Reported measurements

Co3(AsO4)2(H2O)8 (at 589 nm, erythrite, anisotropic crystal) by measurement -> refractive index 1.66
NiSiF6(H2O)6 (at 589 nm, trigonal, along c) by measurement -> refractive index 1.407
BaSO4 (at 589 nm, barite, middle principal value) by measurement -> refractive index 1.637
KNaCuSi4O10 (P-1, at 589 nm, litidionite, middle principal value) by measurement -> refractive index 1.574
ZnTe (at 1153 nm, cubic) by measurement -> refractive index 2.765
Na2CO3(H2O)10 (at 589 nm, middle principal value, 298 K) by measurement -> refractive index 1.425
Ca(PO3)2 (at 589 nm, least principal value) by measurement -> refractive index 1.588
AgF (Fm-3m, film, rock-salt, high-frequency) by measurement -> refractive index 1.73